Reported measurements

Experiment gives W (enthalpy of atomisation at 298 K, 298.15 K) a cohesive energy of 203.4 kcal/mol.
Experiment gives Cu (standard enthalpy of atomisation) a cohesive energy of 81.5 kcal/mol.
Experiment gives Mg (sublimation energy, 0 K) a cohesive energy of 36 kcal/mol.
Experiment gives Th (enthalpy of atomisation at 298 K, 298 K) a cohesive energy of 142.8 kcal/mol.
Experiments find that Ni (heat of sublimation at 25 C, 298 K) has a cohesive energy of 103 kcal/mol.
Experiment gives Zr (heat of formation of monatomic gas) a cohesive energy of 146 kcal/mol.
Experiment gives C (graphite, heat of sublimation to atoms at 298 K, 298 K) a cohesive energy of 170.9 kcal/mol.
Experiments find that Ti (heat of atomization, 300 K) has a cohesive energy of 112.7 kcal/mol.
Experiments find that Ba (sublimation energy, 0 K) has a cohesive energy of 42 kcal/mol.
Experiments find that Pb (heat of formation of gaseous atoms) has a cohesive energy of 47 kcal/mol.
Experiments find that BP (four-coordinate structure) has a cohesive energy of 229 kcal/mol.
Experiment gives Cs (Im-3m, bcc, latent heat of sublimation) a cohesive energy of 18.8 kcal/mol.